Experimental results

Researchers measured YBa2Cu3O6.40 (P4/mmm, powder, tetragonal, Cu1-O4 bond, for Cu-O, 296 K) and found that its bond length is 1.8 Å. Researchers measured SrSbF5 (Pbcm, shortest of 10-coordinate Sr, for Sr-F) and found that its bond length is 2.5 Å. Researchers measured Eu1.90Ce0.10CuO4 (I4/mmm, ceramic, T' structure, for Cu-O) and found that its bond length is 2 Å. Researchers measured Hg3O2Cl2 (P21/c, Hg2 site, shorter Hg-O distance, for Hg-O) and found that its bond length is 2.2 Å.